Q: What reflectance has been measured for Cr (at 589 nm, largest of several measurements, 300 K)?
A: 57 %.

Q: What reflectance has been measured for Cu9S5 (at 370 nm, digenite, mean over natural samples, polished section, unpolarised)?
A: 28.8 %.

Q: What reflectance has been measured for Pt (film, at 650 nm)?
A: 67.7 %.

Task: give the experimental result for Si (at 405 nm, mainly polished surfaces, 298 K).
Answer: reflectance 48 %

Q: What reflectance has been measured for Cu3AsS4 (I-42m, at 370 nm, luzonite, mean over grains, unpolarised, natural mineral)?
A: 27.8 %.

Task: give the experimental result for AuAgTe4 (at 420 nm, sylvanite, maximum).
Answer: reflectance 55 %

Q: What reflectance has been measured for Fe3O4 (at 470 nm, magnetite, natural mineral)?
A: 19.7 %.

Task: give the experimental result for Pb9As4S15 (at 546 nm, gratonite, in air, in the basal plane).
Answer: reflectance 36.2 %